Measured properties

According to lab measurements, MgSiO3 (enstatite) has a melting point of 1840 K. In the laboratory, Pt (Fm-3m, fcc) shows a melting point of 2041.3 K. According to lab measurements, As (grey α, under pressure, sublimes at lower temperature) has a melting point of 1089 K. According to lab measurements, Ba2TiO4 has a melting point of 2135 K. In the laboratory, SF6 (above the listed 1 atm boiling (sublimation) temperature) shows a melting point of 222.5 K. In the laboratory, Fe76.3Al23.7 shows a melting point of 1770 K. In the laboratory, SeF4 shows a melting point of 263.7 K. In the laboratory, BeI2 shows a melting point of 761.15 K. According to lab measurements, TiB2 (P6/mmm, AlB2 type, congruent) has a melting point of 3498 K. According to lab measurements, Xe (fcc) has a melting point of 161.36 K. According to lab measurements, Ru2Si3 (high-temperature modification, congruent) has a melting point of 2070 K. In the laboratory, HfN (Fm-3m, B1 (NaCl)) shows a melting point of 3600 K. According to lab measurements, NbMn2 (P63/mmc, C14 Laves) has a melting point of 1793 K. In the laboratory, OsF6 shows a melting point of 306 K. In the laboratory, Cu3SbSe4 (may be onset of peritectic decomposition) shows a melting point of 700 K. In the laboratory, CaAl2Si2O8 (anorthite) shows a melting point of 1830 K. According to lab measurements, Na2SO4 (approximate) has a melting point of 1157 K. According to lab measurements, Pb3Sc2WO9 (perovskite, incongruent) has a melting point of 1245 K. In the laboratory, Mn2TiO4 (cubic) shows a melting point of 1725 K. In the laboratory, Tl2Ba2O5 (congruent, in 1 atm oxygen) shows a melting point of 1373 K. According to lab measurements, W (approximate) has a melting point of 3672 K. In the laboratory, VSi2 shows a melting point of 1943 K. According to lab measurements, B4C (approximate) has a melting point of 2722 K. According to lab measurements, Sm2SiO5 (monoclinic) has a melting point of 2215 K.